As measured, NaCl (Fm-3m, rock-salt, extrapolated to static lattice, for Na-Cl) is found to have a bond length of 2.78 Å.
XeF5RuF6 (Pnma, axial F of XeF5+, for Xe-F) was studied experimentally, and its bond length equals 1.793 Å.
As measured, Mn3SnC (cubic, low temperature, longer bonds, 0.33 of distribution, for Mn-C) is found to have a bond length of 2.029 Å.
SrF2 (Fm-3m, CaF2 structure, for Sr-F) was studied experimentally, and its bond length equals 2.5 Å.
Cu(NH3)4PtCl4 (P4/mnc, Millon's salt, for Cu-N) was studied experimentally, and its bond length equals 2 Å.
Sr2CrO4 (Pna21, orthorhombic, unusually short fourth bond, second CrO4 site, for Cr-O) was studied experimentally, and its bond length equals 1.67 Å.
As measured, K2MoOF5(H2O) (halogen cis to O, for Mo-F) is found to have a bond length of 1.87 Å.
SrBe3O4 (Be(1)-O(1) bond, for Be-O) was studied experimentally, and its bond length equals 1.6 Å.
As measured, NdAl3(BO3)4 (R32, B(2)-O(3), for B-O) is found to have a bond length of 1.348 Å.
As measured, Hg0.75Re0.25Sr2Ca2Cu3O8 (Hg-1223, dumbbell (apical) bond, as prepared, for Hg-O) is found to have a bond length of 1.99 Å.
Cu13Fe2Ge2S16 (P-43n, germanite, metal-metal contact, interstitial Cu to six Cu neighbours, for Cu-Cu) was studied experimentally, and its bond length equals 2.72 Å.
As measured, Cs3Mo2Cl9 (for Mo-Mo) is found to have a bond length of 2.66 Å.
AgI (tetrahedrally coordinated structure, for Ag-I) was studied experimentally, and its bond length equals 2.8 Å.
As measured, Al0.015V0.985O2 (T (triclinic), short distance in V(1) chain, for V-V, 298 K) is found to have a bond length of 2.547 Å.
NaK3(PO3F)2 (for P-F) was studied experimentally, and its bond length equals 1.63 Å.
As measured, Y (P63/mmc, hcp, for Y-Y, 298 K) is found to have a bond length of 3.55 Å.